- Mg2Pb (298 K): standard entropy (measured) 28.5 cal/(mol K)
- UO2 (assessed value, 298 K): standard entropy (measured) 18.41 cal/(mol K)
- LiF (298 K): standard entropy (measured) 8.52 cal/(mol K)
- Al2Si2O5(OH)4 (halloysite, 298.15 K): standard entropy (measured) 48.63 cal/(mol K)
- CaSiO3 (pseudowollastonite, 298 K): standard entropy (measured) 20.88 cal/(mol K)
- NaPb (298 K): standard entropy (measured) 23.6 cal/(mol K)
- Fe4N (298.1 K): standard entropy (measured) 37.4 cal/(mol K)
- Tl2S (298 K): standard entropy (measured) 38 cal/(mol K)
- TeCl4: standard entropy (measured) 49.5 cal/(mol K)
- Al (298.1 K): standard entropy (measured) 6.769 cal/(mol K)
- NiS (γ, extrapolated below 51 K, 298 K): standard entropy (measured) 12.66 cal/(mol K)
- SiO2 (quartz, 298 K): standard entropy (measured) 10.1 cal/(mol K)
- Mo (298.15 K): standard entropy (measured) 6.82 cal/(mol K)
- HgO (298 K): standard entropy (measured) 16.6 cal/(mol K)
- Rb2CO3 (298 K): standard entropy (measured) 41.8 cal/(mol K)
- SiC (298 K): standard entropy (measured) 3.935 cal/(mol K)
- ZnSO4(H2O)7 (298 K): standard entropy (measured) 92.4 cal/(mol K)
- Re (hexagonal close-packed, 298.16 K): standard entropy (measured) 8.887 cal/(mol K)
- Nb2O5 (high temperature form, 298 K): standard entropy (measured) 32.8 cal/(mol K)
- Mn(IO3)2 (298 K): standard entropy (measured) 61 cal/(mol K)
- Hf (hexagonal, 298 K): standard entropy (measured) 10.41 cal/(mol K)
- V (298 K): standard entropy (measured) 7.01 cal/(mol K)
- CaSO4 (α-soluble form, 298 K): standard entropy (measured) 25.9 cal/(mol K)
- CaO (lime, 298 K): standard entropy (measured) 9.5 cal/(mol K)